It takes 1.65 eV to lift an electron across the band gap of La₂SnSe₅.

What is the band gap of LaNi₄Cu? It has none, as it is a metal.

B₂Ir₃La is a metallic conductor, and has no band gap.

CoLa₃ is a metal (E_g = 0 eV).